compound	thermal conductivity (measured) [W/(m K)]
Mg1.96Fe0.04SiO4 (Pnma, polycrystal, olivine (forsterite), mineral aggregate, average over orientations, 298 K)	5.06
NaCo2O4 (polycrystal, lattice part, 298 K)	4